Bandgap
- Zn2Mo3O8: 1.9 eV
- Zn3In2S6: 2.81 eV